Measured properties

Measurements on Cs4GeTe6 (monoclinic) yield a unit cell of a = 17.84 Å, b = 13.98 Å, c = 7.87 Å.
By experiment, one obtains for Rb2CuF4 (I4/mmm, K2NiF4 type) a unit cell of a = 4.24 Å, c = 13.28 Å.
By experiment, one obtains for KNbO3 (cubic perovskite, 773 K) a unit cell of a = 4.02 Å.
Measurements on TbBi (Fm-3m, NaCl type) yield a unit cell of a = 6.28 Å.